Values from experiment

By experiment, one obtains for ZrN a Young's modulus of 510 GPa.
Measurements on Fe3Al (D03, 298 K) yield a Young's modulus of 141 GPa.
By experiment, one obtains for Al2O3 (R-3c, sapphire) a Young's modulus of 435 GPa.
Measurements on Pu (isotropic) yield a Young's modulus of 96 GPa.
By experiment, one obtains for BaF2 (surface modulus of uncoated optical substrate) a Young's modulus of 66 GPa.
Measurements on Cu (derived from tabulated single-crystal compliances, along [111]) yield a Young's modulus of 191 GPa.
Measurements on Cu (fcc, derived from single-crystal elastic constants, along [210]) yield a Young's modulus of 97 GPa.
By experiment, one obtains for MgF2 (ceramic, tetragonal) a Young's modulus of 117 GPa.
By experiment, one obtains for Al2O3 (ceramic, dense, fine-grained, approximate) a Young's modulus of 400 GPa.
Measurements on Al (typical rounded value) yield a Young's modulus of 70 GPa.
By experiment, one obtains for AgI (β) a Young's modulus of 12 GPa.
By experiment, one obtains for Li a Young's modulus of 12 GPa.